Measured properties

Experiment gives SrTiO3 (cubic) a formation enthalpy of -1684 kJ/mol.
Experiments find that Mg2Pb (derived from thermodynamic data, 298 K) has a formation enthalpy of -49.8 kJ/mol.
Experiment gives Na2B4O7(H2O)10 (298 K) a formation enthalpy of -6298.6 kJ/mol.
Experiments find that HfF4 has a formation enthalpy of -1929 kJ/mol.
Experiment gives ReO3 (cubic, 298 K) a formation enthalpy of -611 kJ/mol.
Experiment gives TiC a formation enthalpy of -190 kJ/mol.
Experiments find that Be(OH)2 (α, 298.15 K) has a formation enthalpy of -902.5 kJ/mol.
Experiment gives ZnSe (α, measured at 707 K, recalculated to 298 K, 298 K) a formation enthalpy of -177.1 kJ/mol.